Measured properties

| compound | activation energy of diffusion [kJ/mol], measured |
|---|---|
| Si (for H, 1363 to 1473 K) | 46 |
| Fe (Im-3m, bcc, fully ordered ferromagnetic state, for Fe) | 283.7 |
| U (γ, for U) | 111.9 |
| Zr (for Nb, 1167 to 1433 K) | 131.8 |
| Fe (α, chemical diffusion, 10-20 at% Cr, for Cr, 1096 to 1713 K) | 229.9 |
| Si (for As) | 390.7 |
| Fe (Im-3m, α, bcc, paramagnetic range, for V) | 229.8 |
| Fe (α, dilute, for N, 273 to 873 K) | 77.8 |
| Fe (Im-3m, polycrystal, α, paramagnetic, for Ni, 1054 to 1173 K) | 259.2 |
| Cu0.99Sn0.01 (chemical interdiffusion, for Sn, 973 to 1078 K) | 181.5 |
| Cu (for Cd, 998 to 1223 K) | 191 |
| Pr (for Co, 880 to 1040 K) | 68.7 |